Laboratory data

Mn0.5Zn0.5Fe2O4 by measurement -> Curie temperature 90 °C